- LiFePO4 (olivine): unit cell (measured) c = 4.69 Å